composition, source, static permittivity
"Ca(Gd0.5Ta0.5)O3 (ceramic, perovskite, microwave frequency)", experimental, 27
Hg0.79Cd0.21Te (77 K), experimental, 18
"Ba0.7Sr0.3TiO3 (ceramic, tetragonal, at 1 kHz, grain size 0.41 um, loss tangent 0.97, 298 K)", experimental, 1553
"BaTiO3 (tetragonal, along c, 298 K)", experimental, 200